Measured properties

By experiment, one obtains for HfO2 (PEALD HfO2, with GaN, HfO2's edge is higher) a size of the conduction band offset of 0.9 eV. Measurements on Ga0.5In0.5P (lattice-matched, with GaAs, Ga0.5In0.5P's edge is higher) yield a size of the conduction band offset of 0.03 eV. By experiment, one obtains for La2O3 (film, with Si) a size of the conduction band offset of 2.3 eV. Measurements on Si (crystalline Si with deposited Al2O3 film, from photon-induced charge trapping, with Al2O3) yield a size of the conduction band offset of 2.02 eV. Measurements on Si (approximate, Si/SiO2 interface barrier for electrons, with SiO2, SiO2's edge is higher) yield a size of the conduction band offset of 3.2 eV. By experiment, one obtains for CdTe ((100) face, ZnSe on CdTe(100), with ZnSe) a size of the conduction band offset of 0.96 eV. By experiment, one obtains for Si3N4 (amorphous, film, dielectric given as SiN, with Al0.3Ga0.7N, Si3N4's edge is higher) a size of the conduction band offset of 0.7 eV. Measurements on InN (MgO(111) on InN, with MgO) yield a size of the conduction band offset of 5.54 eV. By experiment, one obtains for CuInSe2 (from XPS valence offset and band gaps, with ZnSe, ZnSe's edge is higher) a size of the conduction band offset of 0.84 eV. By experiment, one obtains for Ga2O3 (Al2O3 by ALD, with Al2O3, Al2O3's edge is higher) a size of the conduction band offset of 2.23 eV. Measurements on Si (degenerate Si, zero-field barrier from I-V curve shape, with SiO2, SiO2's edge is higher) yield a size of the conduction band offset of 3.2 eV. Measurements on Ga2O3 (C2/m, (-201) face, β, ALD amorphous SiO2 on crystal; from gaps and valence offset, with SiO2, SiO2's edge is higher) yield a size of the conduction band offset of 3.63 eV. By experiment, one obtains for GaAs ((111) face, InN on GaAs(111), type II, with InN) a size of the conduction band offset of 1.66 eV. Measurements on AlSb ((100) face, AlSb on GaSb(100), with GaSb) yield a size of the conduction band offset of 0.51 eV. By experiment, one obtains for ZnSe (average value, amorphous and crystalline Ge, with Ge) a size of the conduction band offset of 0.51 eV. By experiment, one obtains for MgO ((111) face, with ZnO) a size of the conduction band offset of 3.59 eV. By experiment, one obtains for AlSb (superlattice, with GaSb, AlSb's edge is higher) a size of the conduction band offset of 0.5 eV. Measurements on Ge (n-Ge on p-Si heterojunction, with Si, 298 K) yield a size of the conduction band offset of 0.24 eV. Measurements on In0.52Al0.48As (type II, low temperature, near 0 K, with InP, In0.52Al0.48As's edge is higher) yield a size of the conduction band offset of 0.252 eV. By experiment, one obtains for Ge (n-Ge on p-Si heterojunction, with Si, 298 K) a size of the conduction band offset of 0.23 eV. By experiment, one obtains for SiO2 (amorphous, film, with Si, SiO2's edge is higher) a size of the conduction band offset of 3.15 eV. Measurements on Si (superclean thermal oxide, barrier for electron emission from Si, assuming oxide effective mass 0.42, with SiO2, SiO2's edge is higher) yield a size of the conduction band offset of 3.5 eV. Measurements on La2Hf2O7 (film, with Si, La2Hf2O7's edge is higher) yield a size of the conduction band offset of 2.1 eV. By experiment, one obtains for InP ((110) face, amorphous Si on InP(110), staggered gaps, with Si, Si's edge is higher) a size of the conduction band offset of 0.41 eV. By experiment, one obtains for SiO2 (amorphous, film, oxide thermally grown on polished monocrystalline Si, with Si, SiO2's edge is higher) a size of the conduction band offset of 3.25 eV. Measurements on Si ((100) face, superclean thermal oxide, 14.3 nm, assuming tunnelling mass 0.42, with SiO2, SiO2's edge is higher) yield a size of the conduction band offset of 3.5 eV.